Values from experiment

FeAsTe (arsenopyrite type, 298 K) | measured | unit cell a = 6.19 Å, b = 6.1 Å, c = 6.21 Å
Li2Mo3O10(H2O)5.7 | measured | unit cell a = 20.17 Å, b = 7.6 Å, c = 9.56 Å
Rb (Im-3m, bcc, A2, 273 K) | measured | unit cell a = 5.7 Å
NbN (film, fcc, sputtered film containing both fcc and hcp NbN) | measured | unit cell a = 4.39 Å
Rh2Sr (Fd-3m, C15) | measured | unit cell a = 7.706 Å
LiNO3(H2O)3 | measured | unit cell a = 6.802 Å, b = 12.713 Å, c = 5.999 Å
Ca4Si2O10H6F2 (bultfonteinite, triclinic, natural mineral) | measured | unit cell a = 10.992 Å, b = 8.183 Å, c = 5.671 Å
CePO4 (monazite) | measured | unit cell a = 6.78 Å, b = 7.01 Å, c = 6.45 Å
Nd3InN (cubic) | measured | unit cell a = 4.949 Å
TlV3O8 | measured | unit cell a = 7.78 Å, b = 8.423 Å, c = 4.993 Å
Te(S2O7)2 | measured | unit cell a = 10.604 Å, b = 8.524 Å, c = 12.052 Å
SrW0.5Zn0.5O3 (perovskite, cubic or pseudocubic cell, 703 K) | measured | unit cell a = 7.956 Å
HgI2 (yellow, HgBr2 type, orthorhombic) | measured | unit cell a = 4.702 Å
Ni0.99Fe2.02O4 (Fd-3m, spinel) | measured | unit cell a = 8.343 Å
CaMgSc(PO4)2(OH)(H2O)4 (juonniite) | measured | unit cell a = 15.03 Å, b = 18.95 Å, c = 7.59 Å
YTe2 (P4/nmm, Cu2Sb type) | measured | unit cell a = 4.291 Å, c = 8.912 Å